In the laboratory, InAs (zincblende, 298 K) shows an electron mobility of 3.2 m²/(V s).
According to lab measurements, HgTe (4.5e+17 carriers per cm³, 298 K) has an electron mobility of 2 m²/(V s).
In the laboratory, HgSe (3.9e+17 carriers per cm³, Hall, 200 K) shows an electron mobility of 3.04 m²/(V s).
In the laboratory, GaP (F-43m, zincblende, 298 K) shows an electron mobility of 0.017 m²/(V s).
In the laboratory, Sn (gray tin, 298 K) shows an electron mobility of 0.25 m²/(V s).
In the laboratory, PbSe (300 K) shows an electron mobility of 0.1 m²/(V s).
According to lab measurements, (Cd0.7Zn0.3)3As2 (1.8e+18 carriers per cm³, Hall, 4.2 K) has an electron mobility of 4.5 m²/(V s).